[lab-measured] Na0.5K0.5NbO3 (ceramic, hot pressed, ~99% dense): ferroelectric Curie temperature = 420 °C
[lab-measured] (Pb(In0.5Nb0.5)O3)0.23(Pb(Mg0.3333Nb0.6667)O3)0.47(PbTiO3)0.30 (Mn-doped): ferroelectric Curie temperature = 179 °C
[lab-measured] LiTaO3 (approximate): ferroelectric Curie temperature = 620 °C
[lab-measured] SrBi8Ti7O27 (Ima2, ceramic, Bi4Ti3O12-SrBi4Ti4O15 intergrowth): ferroelectric Curie temperature = 610 °C
[lab-measured] BaTiO3 (ceramic, 0.5 wt% Yb additive): ferroelectric Curie temperature = 126 °C
[lab-measured] K0.7Na0.3Ba2Nb5O15: ferroelectric Curie temperature = 445 °C
[lab-measured] Pb2Bi4Ti5O18: ferroelectric Curie temperature = 310 °C
[lab-measured] BaBi2Nb2O9 (approximate): ferroelectric Curie temperature = 200 °C
[lab-measured] Bi5Ti3Fe0.5Ni0.5O15 (ceramic, Aurivillius): ferroelectric Curie temperature = 830 °C
[lab-measured] SrBi2Ta2O9 (ceramic, temperature of permittivity maximum): ferroelectric Curie temperature = 302 °C
[lab-measured] NaNbO3 (first-order antiferroelectric to ferroelectric transition, large thermal hysteresis): ferroelectric Curie temperature = -100 °C
[lab-measured] Ba0.85Ca0.15Ti0.9Hf0.1O3 (ceramic, R-O-T phase boundary): ferroelectric Curie temperature = 83 °C
[lab-measured] PbTiO3 (tetragonal to cubic transition): ferroelectric Curie temperature = 490 °C
[lab-measured] Pb3MgTa2O9 (perovskite): ferroelectric Curie temperature = -98 °C
[lab-measured] Ba0.77Ca0.23TiO3: ferroelectric Curie temperature = 106 °C
[lab-measured] HoBi3Ti3O12: ferroelectric Curie temperature = 440 °C
[lab-measured] PbZrO3 (film, perovskite, antiferroelectric to paraelectric transition, film on Pt/mica): ferroelectric Curie temperature = 229 °C
[lab-measured] NaNbO3 (antiferroelectric to monoclinic ferroelectric phase, on cooling): ferroelectric Curie temperature = -200 °C
[lab-measured] PbBi3Ti2NbO12 (Bi4Ti3O12-related layered perovskite): ferroelectric Curie temperature = 290 °C
[lab-measured] NH4HSO4 (phase II-I transition; ferroelectric only down to -119 C): ferroelectric Curie temperature = -3 °C
[lab-measured] SbSI (approximate, in darkness): ferroelectric Curie temperature = 23 °C
[lab-measured] Ba0.92Ca0.08Ti0.95Zr0.05O3 (ceramic, approximate): ferroelectric Curie temperature = 110 °C
[lab-measured] LiNbO3 (R3c, approximate value): ferroelectric Curie temperature = 1200 °C
[lab-measured] Bi0.5Na0.5TiO3 (ceramic, temperature of permittivity maximum): ferroelectric Curie temperature = 320 °C